Measured properties

NaCl (cubic, 298 K) by measurement -> thermal conductivity 6.49 W/(m K)
Cr (600 K) by measurement -> thermal conductivity 80.7 W/(m K)
TiO2 (P42/mnm, rutile, 373 K) by measurement -> thermal conductivity 6.531 W/(m K)
Al6Si2O13 (ceramic, mullite, corrected to zero porosity, 373 K) by measurement -> thermal conductivity 5.798 W/(m K)
Fe (1000 K) by measurement -> thermal conductivity 32.9 W/(m K)
Fe (Armco iron, 99.92% pure, 473 K) by measurement -> thermal conductivity 62.8 W/(m K)
Ge (125 K) by measurement -> thermal conductivity 165.8 W/(m K)
Sn (400 K) by measurement -> thermal conductivity 62.1 W/(m K)